Experimental results

formula	refractive index (lab-measured)
Ca3(VO4)2 (R3c, at 1529.53 nm, II, trigonal, in the basal plane, 295 K)	1.8437
Ca3(SiO3OH)2(H2O)2 (powder, afwillite, mean index)	1.62